Measured properties

Tl0.8LaSrCu1.2O5 (P4/mmm, ceramic, TlBa2CuO5 type, zero resistance, nominal composition) | lab-measured | superconducting temperature 32 K
MoN (δ) | lab-measured | superconducting temperature 12 K
Tl2Ba2Ca2Cu3O10 (polycrystal, 2223, zero resistance) | lab-measured | superconducting temperature 114 K
Ti75Ta25 (polycrystal, nominal composition, cast and homogenized) | lab-measured | superconducting temperature 6 K
Nb (Im-3m, bcc) | lab-measured | superconducting temperature 9.1 K
UPt3 | lab-measured | superconducting temperature 0.48 K
NdO0.7F0.3BiS2 | lab-measured | superconducting temperature 5.2 K
Tl2Ba2CaCu2O8 (2212, approximate) | lab-measured | superconducting temperature 115 K
V3Si | lab-measured | superconducting temperature 17 K
Y0.18La0.24Nd0.14Sm0.14Eu0.15Gd0.15Ba2Cu3O7 (polycrystal, oxygen content 7-delta) | lab-measured | superconducting temperature 93 K
LaFe4P12 (filled skutterudite) | lab-measured | superconducting temperature 4.6 K
Bi2CaSr2Cu2O8 (Ccc2, maximum value) | lab-measured | superconducting temperature 92 K